{"formula": "Cr0.75Fe0.25 (bcc, quenched from 1200 C solid solution)", "source": "measured", "magnetic order": "ferromagnetic"}